Values from experiment

MoOCl4 (298 K) by measurement -> formation enthalpy -662 kJ/mol
ZnSiP2 by measurement -> formation enthalpy -123.9 kJ/mol
NaF (298 K) by measurement -> formation enthalpy -570.3 kJ/mol
CsCl (Pm-3m, B2, 298 K) by measurement -> formation enthalpy -432.9 kJ/mol
PtBr2 by measurement -> formation enthalpy -97 kJ/mol
TaSi2 (298 K) by measurement -> formation enthalpy -116 kJ/mol
ZrC (298 K) by measurement -> formation enthalpy -196.1 kJ/mol
CdO (298 K) by measurement -> formation enthalpy -259.4 kJ/mol
K2S(H2O)5 (298 K) by measurement -> formation enthalpy -1872 kJ/mol
CoGa (Pm-3m, B2) by measurement -> formation enthalpy -71 kJ/mol
NbO (defect NaCl type) by measurement -> formation enthalpy -406 kJ/mol
Ca3Al2Si3O12 (grossularite, 298.15 K) by measurement -> formation enthalpy -6624.9 kJ/mol
AuSb2 (298 K) by measurement -> formation enthalpy -19.46 kJ/mol
UO2.95 (α, 298.15 K) by measurement -> formation enthalpy -1211.3 kJ/mol
ZrI2 (298 K) by measurement -> formation enthalpy -259 kJ/mol
MgS (Fm-3m, NaCl type (B1), 298 K) by measurement -> formation enthalpy -350 kJ/mol
GeBi4Te7 by measurement -> formation enthalpy -191 kJ/mol
MnSiO3 (rhodonite, 298.15 K) by measurement -> formation enthalpy -1319 kJ/mol
SiO2 (low-tridymite, 298 K) by measurement -> formation enthalpy -907.6 kJ/mol
SbCl3 (298.15 K) by measurement -> formation enthalpy -382.2 kJ/mol
Pt3Si (298 K) by measurement -> formation enthalpy -211 kJ/mol
Y2O3 (Ia-3, C-type, 298 K) by measurement -> formation enthalpy -1878.2 kJ/mol
Hg2I2 by measurement -> formation enthalpy -130.1 kJ/mol
WO3 by measurement -> formation enthalpy -819.4 kJ/mol
Li2UO4 (weighted average of two calorimetric cycles, 298.15 K) by measurement -> formation enthalpy -1968.2 kJ/mol
SrH2 (orthorhombic) by measurement -> formation enthalpy -180 kJ/mol
PBr5 (298.15 K) by measurement -> formation enthalpy -238 kJ/mol
MnF2 (rutile type, 298 K) by measurement -> formation enthalpy -791 kJ/mol
ZnSe (α, second-law evaluation, uncertainty 13, 298.15 K) by measurement -> formation enthalpy -157.8 kJ/mol
Ca3SiO5 (R-3m, trigonal, 298 K) by measurement -> formation enthalpy -2879 kJ/mol
HfO2 by measurement -> formation enthalpy -1136 kJ/mol
ZnO by measurement -> formation enthalpy -349.6 kJ/mol